formula & method & cohesive energy [eV per atom] \\
\hline
Sc (heat of atomization) & experiment & 4 \\
BeO & experiment & 6.09 \\
TiO2 (atomization enthalpy at 298 K, from measured heats, 298 K) & experiment & 6.59 \\
Ga (0 K) & experiment & 2.81 \\
Ge (experimental reference value) & experiment & 3.85 \\
Na (298 K) & experiment & 1.17 \\
Na & experiment & 1.2 \\
Ar (solid, heat of sublimation) & experiment & 0.08 \\
Li (heat of atomization) & experiment & 1.61 \\
Pd (sublimation energy) & experiment & 3.91 \\
MgO (heat of atomization, solid oxide) & experiment & 5.2 \\
Pb (heat of sublimation at 25 C, 298 K) & experiment & 2.01 \\
Cu (heat of sublimation to atoms) & experiment & 3.5 \\
CaF2 & experiment & 5.35 \\
Cs (Im-3m, bcc) & experiment & 0.83 \\
SnO2 (tetragonal, 0 K) & experiment & 4.7372 \\